Reported measurements

GaP (F-43m, zincblende, bottom edge of valence-band spectrum, uncorrected for broadening) was studied experimentally, and its valence band width equals 13.4 eV. KCl (Fm-3m, NaCl structure) was studied experimentally, and its valence band width equals 2.3 eV. As measured, SiO2 (width at half maximum) is found to have a valence band width of 10.4 eV. GaP (F-43m, zincblende) was studied experimentally, and its valence band width equals 12.3 eV.